Laboratory data

- SiC (ceramic, α (mainly 6H), pressureless sintered with B, residual graphite, density 3.163 g/cm3): shear modulus (experimental) 183 GPa
- Ni: shear modulus (experimental) 77 GPa
- MgO (Fm-3m, periclase, Hill average from single-crystal moduli, 298 K): shear modulus (experimental) 131.1 GPa
- HfNiSn (polycrystal, half-Heusler, isotropic polycrystal, printed as c44): shear modulus (experimental) 65.9 GPa
- Cd (polycrystal, hcp): shear modulus (experimental) 22 GPa
- Al2O3 (ceramic, 99.5% alumina, >99% dense, microwave-annealed 1400 C, 20 mm tile): shear modulus (experimental) 151.6 GPa
- Pd (298 K): shear modulus (experimental) 51 GPa
- SiO2 (quartz): shear modulus (experimental) 44 GPa
- Au (approximate value): shear modulus (experimental) 27 GPa
- Tl: shear modulus (experimental) 2.75 GPa
- BeO (P63mc, bromellite): shear modulus (experimental) 161.8 GPa
- MgAl2O4 (Fd-3m, spinel, 298 K): shear modulus (experimental) 108.5 GPa
- Ag: shear modulus (experimental) 25.99 GPa
- CsAl(SO4)2(H2O)12 (Hill average of single-crystal constants, 298 K): shear modulus (experimental) 8.19 GPa
- Al2O3 (ceramic, 99.9 wt% alumina): shear modulus (experimental) 159 GPa
- C (Fd-3m, diamond): shear modulus (experimental) 500 GPa
- Mg (minimum over directions, in the basal plane): shear modulus (experimental) 16.77 GPa
- Ba6Er2Al4O15 (ceramic, about 96% dense ceramic, 298 K): shear modulus (experimental) 57.7 GPa
- Ti2AlC (polycrystal, 298 K): shear modulus (experimental) 118.8 GPa
- Al (293 K): shear modulus (experimental) 25.89 GPa
- VC0.88 (Fm-3m, B1, 300 K): shear modulus (experimental) 197 GPa
- Sn (β (tetragonal)): shear modulus (experimental) 17 GPa
- Ni87P13 (amorphous, 391 K): shear modulus (experimental) 40.3 GPa
- Zr (polycrystal, iodide crystal-bar Zr, 298 K): shear modulus (experimental) 32.7 GPa
- Pd (473 K): shear modulus (experimental) 47.76 GPa
- BaSO4 (barite, isotropic aggregate value, 298 K): shear modulus (experimental) 23.2 GPa
- W (bcc): shear modulus (experimental) 153 GPa
- Zn (P63/mmc, hcp): shear modulus (experimental) 35 GPa